In the laboratory, Ti5Si3 (298 K) shows a formation enthalpy of -138.4 kcal/mol.